Laboratory data

Measurements on UO2F2 (298.15 K) yield a heat capacity of 103.22 J/(mol K).
By experiment, one obtains for CaSiO3 (273 K) a heat capacity of 79 J/(mol K).
By experiment, one obtains for CoI2 (298.15 K) a heat capacity of 75.7 J/(mol K).
Measurements on Pb (99.73% Pb, 298 K) yield a heat capacity of 26.9 J/(mol K).
Measurements on K2Cr2O7 yield a heat capacity of 220 J/(mol K).
Measurements on Hf (hexagonal) yield a heat capacity of 25.73 J/(mol K).
By experiment, one obtains for ZrSiO4 (I41/amd, zircon, 294 to 324 K) a heat capacity of 101 J/(mol K).
Measurements on Ho yield a heat capacity of 28 J/(mol K).